Laboratory data

formula	resistivity (lab-measured) [μΩ cm]
Al (99.5% purity, 293 K)	2.8
Fe (Im-3m, bcc, 295 K)	9.8